composition	static permittivity (measured)
PbTi0.48Zr0.52O3 (ceramic)	730
Ta2O5 (amorphous, film, approximate, ALD film grown at 325 C)	25
NaCl (long-wave electrical value)	5.82
CoNb2O6 (eps22, at 5-500 kHz, along b, 298 K)	21.4
Al2O3 (ceramic, 99.5% alumina, at 1 MHz, 296 K)	9.43
Ca0.2Li0.34Nd0.38La0.04TiO3 (ceramic, at microwave frequency)	133
SrTiO3 (223 K)	438
S	4.1
Li2SO4(H2O) (tensor component 11, along a, 298 K)	5.6
ZnTa2O6 (ceramic, 298 K)	38
CeO2 (ceramic, doped with 1 mol% Nd2O3, microwave frequency)	22.8
BaMg0.30Ta0.60Ti0.10O3 (complex perovskite, at microwave frequency)	26.3